Measured properties

[experimental] YB4 (P4/mbm, UB4 type, B(1)-B(3), within octahedron, for B-B): bond length = 1.8 Å
[experimental] Pu (γ, for Pu-Pu): bond length = 3 Å
[experimental] FeTiO3 (R-3, ilmenite, mean over octahedron, for Fe-O): bond length = 2.1 Å
[experimental] PtS (for Pt-S): bond length = 2.3 Å
[experimental] S (monoclinic, within S8 rings, for S-S): bond length = 2.1 Å
[experimental] Mo6Br12(H2O)2 (I4/m, tetragonal, terminal Br, for Mo-Br): bond length = 2.6 Å
[experimental] YBa2Cu4O8 (Cmmm, Y-124, Cu1-O4 bond, single, for Cu-O): bond length = 1.9 Å
[experimental] Ag3AsS3 (proustite, for Ag-S): bond length = 2.5 Å
[experimental] Tl (P63/mmc, hexagonal closest packed (A3), shorter of two near-neighbour distances, for Tl-Tl): bond length = 3.4 Å
[experimental] AlN (P63mc, film, wurtzite, three basal N neighbours, for Al-N): bond length = 1.9 Å
[experimental] CaMnO3 (Pnma, powder, orthorhombic perovskite, Mn-O(1) bond, for Mn-O, 298 K): bond length = 1.9 Å
[experimental] BaSnO3 (Pm-3m, cubic perovskite, for Sn-O): bond length = 2.1 Å
[experimental] NaV2O5 (V2-O2' bond, for V-O): bond length = 1.9 Å
[experimental] HgO (for Hg-O): bond length = 2 Å
[experimental] Y3Fe5O12 (Ia-3d, garnet, longer of two Y-O distances, for Y-O): bond length = 2.4 Å
[experimental] Mg (hP2, for Mg-Mg, 298 K): bond length = 3.2 Å
[experimental] CdF2 (Fm-3m, fluorite, for Cd-F): bond length = 2.3 Å
[experimental] CaSO4(H2O)2 (C2/c, gypsum, mean over SO4 tetrahedron, for S-O): bond length = 1.5 Å
[experimental] C (Fd-3m, diamond, for C-C): bond length = 1.5 Å
[experimental] Fe2SiO4 (Pnma, olivine type, T-O(1) bond, shortest in tetrahedron, for Si-O): bond length = 1.6 Å
[experimental] CdTe (four-coordinated, for Cd-Te): bond length = 2.8 Å
[experimental] Mg2P2O7 (β, average, bridging O, for P-O): bond length = 1.6 Å
[experimental] MgTe2 (for Te-Te): bond length = 2.8 Å
[experimental] RbSc0.79Br3 (P63/mmc, CsNiCl3 type, for Sc-Sc): bond length = 3.2 Å